Values from experiment

| composition | melting point [°C], experimental |
|---|---|
| SiCl3NCO | -69 |
| NaBa2Nb5O15 (orthorhombic tungsten bronze) | 1450 |
| Pt3Al | 1556 |
| NiO (NaCl type) | 1960 |
| Pt0.798Ir0.202 (liquidus, 20 wt% Ir) | 1830 |
| CaI2 | 778 |
| Sb2Te3 (rhombohedral) | 629 |
| LiSCN(H2O) | 60.5 |
| Ge3Bi2Te6 (incongruent) | 650 |
| Mg2Sn | 795 |
| TeI4 (in sealed tube) | 280 |
| P (white) | 44 |
| Lu2O3 (cubic) | 2450 |
| LiB3O5 (Pna21, incongruent) | 834 |
| Pr (listed under the α form) | 931 |
| GaBiCl6 | 162 |
| Ni3S2 (β, freezing temperature of melt) | 794 |
| Pb (at standard atmospheric pressure) | 327.3 |
| Ta2Si (incongruent) | 2440 |
| NbB2 (congruent) | 3000 |
| ErPO4 | 1896 |
| Li2S (cubic) | 1372 |
| CaBr2(H2O)6 | 34.2 |
| WAl5 (incongruent) | 870 |
| SO2 | -77.5 |
| Al6Si2O13 (mullite, incongruent, approximate, solid solution richer in Al2O3 than 3:2) | 1810 |
| TaI5 | 496 |
| NiSb (breithauptite, hexagonal) | 1158 |
| HPO2Cl2 | -28 |
| CdGd2S4 (I-43d, Th3P4 type, another study gives 1870 C) | 1620 |
| Pt (999 fineness) | 1773 |
| RbBr (Fm-3m, NaCl type) | 682 |